Laboratory data

composition & method & Poisson's ratio \\
\hline
Si2N2O (ceramic, hot-pressed) & experiment & 0.2 \\
NaCl (ceramic, cubic, polycrystal average computed from measured single-crystal data, 293 K) & experiment & 0.25 \\
Ti2AlN (MAX phase, hexagonal) & experiment & 0.18 \\
AgCl (Fm-3m, rock salt, from stiffness constants, along [100]) & experiment & 0.38 \\
CsBr (polycrystal, cubic, polycrystalline average calculated from single-crystal elastic data, 293 K) & experiment & 0.26 \\
(Mg0.85Fe0.11)2SiH0.16O4 (Fd-3m, ringwoodite, isotropic aggregate from single-crystal constants, hydrous, 298 K) & experiment & 0.256 \\
C (amorphous, amorphous carbon) & experiment & 0.187 \\
Cu (average of handbook values) & experiment & 0.36 \\
Pt (quasi-isotropic, 298 K) & experiment & 0.3961 \\
TeO2 (tetragonal, Hill average from single-crystal constants, 298 K) & experiment & 0.31 \\
U (polycrystal, alpha, 573 K) & experiment & 0.24 \\
ZrB2 (298 K) & experiment & 0.144 \\
RbF (Fm-3m, rock salt, Hill average from single-crystal constants, 300 K) & experiment & 0.303 \\
Ni (Fm-3m, fcc) & experiment & 0.28 \\
Au (293 K) & experiment & 0.39 \\
SiO2 (amorphous, pristine silica glass) & experiment & 0.15 \\
LiF (Fm-3m, rock salt, adiabatic, Hill average from single-crystal constants, 295 K) & experiment & 0.216 \\
Fe (Im-3m, bcc) & experiment & 0.293 \\
Al23O27N5 (ceramic, spinel-type ALON) & experiment & 0.26 \\
SiC (ceramic, α, sintered, density 3.12 g/cm3) & experiment & 0.15 \\
Mo (bcc, transverse strain along cube axis; derived from single-crystal elastic constants, along [100]) & experiment & 0.26 \\
Zn (isotropic solid, 293 K) & experiment & 0.25 \\
Cu6Sn5 (η, 298 K) & experiment & 0.309 \\
B2O3 (amorphous, from measured elastic constants) & experiment & 0.3 \\
Si3N4 (ceramic, hot pressed, 298 K) & experiment & 0.3 \\
Cu (polycrystal, cold-drawn, 298 K) & experiment & 0.34 \\
Pd (Fm-3m, fcc) & experiment & 0.375 \\
NbC & experiment & 0.21 \\
C (Fd-3m, diamond, along [100], 298 K) & experiment & 0.1 \\
Ba & experiment & 0.276 \\
U (polycrystal, alpha, 297 K) & experiment & 0.24 \\
Ni (typical handbook value, wrought metal, 298 K) & experiment & 0.31 \\